Reported measurements

compound & method & Vickers hardness [GPa] \\
\hline
Ir (99.93% pure, vacuum annealed 1.5 h at 2273 K, 473 K) & experiment & 1.58 \\